Experimental results

## SrTiO3 (film, MBE film on GaAs)
Lab-measured results
band gap: 3.3 eV

## CdS
Lab-measured results
band gap: 2.58 eV

## ZnO (ground-state structure, not zinc-blende)
Lab-measured results
band gap: 3.4 eV

## InP (0 K)
Lab-measured results
band gap: 1.42 eV